Pd (extrapolated to 0 K from 4.2-300 K data, 0 K) | experimental | elastic constant C11 234 GPa
Zn | experimental | elastic constant C11 158 GPa
CaF2 (Fm-3m, fluorite, 298 K) | experimental | elastic constant C11 165 GPa
Mg0.8Fe0.2SiO3 (orthorhombic) | experimental | elastic constant C11 229 GPa
Ag (fcc, 298 K) | experimental | elastic constant C11 120 GPa
GaAs (cubic, 298 K) | experimental | elastic constant C11 119 GPa
RbCl (Fm-3m, rocksalt) | experimental | elastic constant C11 36 GPa
Cu (adiabatic, 300 K) | experimental | elastic constant C11 168 GPa